Task: give the experimental result for CsF (Fm-3m, rocksalt).
Answer: elastic constant C12 15 GPa

Task: give the experimental result for CaO (cubic).
Answer: elastic constant C12 60 GPa

Task: give the experimental result for Th (Fm-3m, fcc, 300 K).
Answer: elastic constant C12 49 GPa

Task: give the experimental result for Nb (Im-3m, bcc).
Answer: elastic constant C12 132 GPa

Task: give the experimental result for KH2PO4 (I-42d, constant electric field, 298 K).
Answer: elastic constant C12 -6.3 GPa

Q: What elastic constant C12 has been measured for BaSO4 (barite, 298 K)?
A: 48 GPa.

Q: What elastic constant C12 has been measured for MgO (cubic)?
A: 93 GPa.

Q: What elastic constant C12 has been measured for CdSe (P63mc, wurtzite)?
A: 46 GPa.

Q: What elastic constant C12 has been measured for Er?
A: 29 GPa.

Task: give the experimental result for LiF (adiabatic).
Answer: elastic constant C12 43 GPa

Task: give the experimental result for Cd (P63/mmc, hcp, 298 K).
Answer: elastic constant C12 40 GPa

Q: What elastic constant C12 has been measured for AlN (P63mc, wurtzite)?
A: 145 GPa.